Measured properties

composition	thermal conductivity (experimental) [W/(m K)]
Al2O3 (ceramic, 99.5% pure, 373 K)	25.9
Ni (600 K)	63
Al2O3 (ceramic, 96% alumina, 298 to 573 K)	20.9
Mo (bcc, 293 K)	132